Measured properties

Researchers measured Sn (commercially pure, 293 K) and found that its resistivity is 11.5 μΩ cm.

Researchers measured Ni (600 K) and found that its resistivity is 26.09 μΩ cm.